UO3(H2O)2 (Pbca, schoepite, X-ray density from cell) | experimental | density 4.83 g/cm³
Na2Ta2O5F2 (C2/m, β) | experimental | density 6.02 g/cm³
RbCl (298 K) | experimental | density 2.799 g/cm³
HgEuGeS4 (orthorhombic) | experimental | density 5.454 g/cm³
Al2O3 (fiber, 298 K) | experimental | density 3.96 g/cm³
Dy (α', orthorhombic, 86 K) | experimental | density 8.551 g/cm³
Ca3Al2(SiO4)3 (grossular, hessonite variety, natural gem, specific gravity) | experimental | density 3.65 g/cm³
Ca7.97Mg9.47Fe0.56P12O48 (C2/c, stanfieldite, calculated from X-ray cell, 298 K) | experimental | density 2.99 g/cm³
KBa2I5 (Eu2+-doped) | experimental | density 4.47 g/cm³
CaAl2Si3O10(H2O)3 (scolecite, calculated from X-ray cell and analysis) | experimental | density 2.27 g/cm³
P (black) | experimental | density 2.691 g/cm³
TlCl (doped with Be and I) | experimental | density 7 g/cm³
Ag2S (acanthite, 298 K) | experimental | density 7.248 g/cm³
Zn (X-ray density, 298 K) | experimental | density 7.13 g/cm³
HgO (montroydite, specific gravity) | experimental | density 11.14 g/cm³
KAlSi2O6 (I41/a, leucite) | experimental | density 2.461 g/cm³
FeCO3 (R-3c, siderite, specific gravity) | experimental | density 3.9 g/cm³
BaLu2Se4 (Pnma, CaFe2O4 type) | experimental | density 6.97 g/cm³
K2Hg3Ge2Se8 (orthorhombic, X-ray density) | experimental | density 5.659 g/cm³
SiO2 (amorphous, film, epitaxially deposited oxide) | experimental | density 2.3 g/cm³
Cu2Cl(OH)3 (atacamite, printed as specific gravity) | experimental | density 3.8 g/cm³
InP | experimental | density 4.8 g/cm³
MnSe (cubic, 288 K) | experimental | density 5.59 g/cm³
UB2 (P6/mmm, hexagonal) | experimental | density 12.7 g/cm³
Ag7GeS5I (cubic, 298 K) | experimental | density 5.96 g/cm³
Ca(UO2)2Si6O15(H2O)5 (P2/c, haiweeite, measured specific gravity) | experimental | density 3.35 g/cm³
K2GaSb2 (orthorhombic, X-ray density) | experimental | density 3.64 g/cm³
Ca5(AsO4)3(OH) (johnbaumite) | experimental | density 3.68 g/cm³
HgS (metacinnabar, 298 K) | experimental | density 7.711 g/cm³
Ga (orthorhombic, A11) | experimental | density 5.907 g/cm³
Ca3(SiO3OH)2(H2O)2 (powder, afwillite) | experimental | density 2.647 g/cm³
Ca2In(PO4)(HPO4)2(H2O) (calculated from X-ray cell) | experimental | density 3.243 g/cm³